Experimental results

## AgI (β, 300 K)
Lab-measured results
thermal conductivity: 0.4 W/(m K)

## NaBr (sample pressed at 8000 atm, 273 K)
Lab-measured results
thermal conductivity: 2.5 W/(m K)

## AlN (P63mc, wurtzite)
Lab-measured results
thermal conductivity: 260 W/(m K)

## AgSbTe2 (lattice part, 298 K)
Lab-measured results
thermal conductivity: 0.68 W/(m K)

## SiC (ceramic, 673 K)
Lab-measured results
thermal conductivity: 34 W/(m K)

## SiC (β, 673 K)
Lab-measured results
thermal conductivity: 70 W/(m K)

## Cu (oxygen-free, 99.99% Cu, 293 K)
Lab-measured results
thermal conductivity: 391 W/(m K)

## SiC (ceramic, pressed and sintered, 2500 K)
Lab-measured results
thermal conductivity: 14 W/(m K)

## Fe (technically pure, 293 K)
Lab-measured results
thermal conductivity: 75 W/(m K)

## PbS (natural, 1.48e17 cm-3 at 300 K, 100 K)
Lab-measured results
thermal conductivity: 5.5 W/(m K)

## Mn0.05Ti0.95O (Fm-3m, ceramic, NaCl type, lattice part, 800 K)
Lab-measured results
thermal conductivity: 0.9 W/(m K)

## TiB2 (P6/mmm, highest literature value, may be lowered by porosity and impurities)
Lab-measured results
thermal conductivity: 120 W/(m K)

## Al2O3 (substrate material)
Lab-measured results
thermal conductivity: 29 W/(m K)

## CaCO3 (in the basal plane, 194 K)
Lab-measured results
thermal conductivity: 6.5 W/(m K)

## SiC (mirror material, density 3.05 g/cm3 (not fully dense))
Lab-measured results
thermal conductivity: 185 W/(m K)

## Fe (high purity, 293 K)
Lab-measured results
thermal conductivity: 75 W/(m K)

## Bi (291 K)
Lab-measured results
thermal conductivity: 8 W/(m K)

## Zr (Im-3m, bcc, 1600 K)
Lab-measured results
thermal conductivity: 33 W/(m K)

## InP
Lab-measured results
thermal conductivity: 66 W/(m K)

## Cu (purity-dependent, normal resistivity 0.03 uohm cm, 4.2 K)
Lab-measured results
thermal conductivity: 700 W/(m K)

## Al2O3 (ceramic, alumina ceramic, density 3.72 g/cm3, 298 K)
Lab-measured results
thermal conductivity: 24 W/(m K)

## Fe (1200 K)
Lab-measured results
thermal conductivity: 28 W/(m K)

## CaF2 (fluorite, 298 K)
Lab-measured results
thermal conductivity: 9.2 W/(m K)

## Cu (pure, 400 K)
Lab-measured results
thermal conductivity: 392 W/(m K)

## Si (n-type, bulk)
Lab-measured results
thermal conductivity: 150 W/(m K)

## GaN (HVPE bulk grown on ammonothermal GaN, substrate removed, dislocation density about 1e4 cm-2, 298 K)
Lab-measured results
thermal conductivity: 279 W/(m K)

## (SnS)1.2(TiS2)2 (lattice part, n-type, spark plasma sintered, 700 K)
Lab-measured results
thermal conductivity: 0.3 W/(m K)

## Fe (0.1% impurities, 673 K)
Lab-measured results
thermal conductivity: 48 W/(m K)

## ZnS (polycrystal, hot-pressed, 379 K)
Lab-measured results
thermal conductivity: 14 W/(m K)

## NbC (2366 K)
Lab-measured results
thermal conductivity: 26 W/(m K)

## C60 (298 K)
Lab-measured results
thermal conductivity: 0.4 W/(m K)

## SiO2 (α, along c, 300 K)
Lab-measured results
thermal conductivity: 12 W/(m K)